Si3N4 (amorphous, film, gate dielectric, approximate) by measurement -> static permittivity 7.6
B (β-rhombohedral) by measurement -> static permittivity 11
Pb0.91La0.09(Zr0.65Ti0.35)0.9775O3 (ceramic) by measurement -> static permittivity 5700
PbZr0.53Ti0.47O3 (film, printed thick film on alumina substrate) by measurement -> static permittivity 500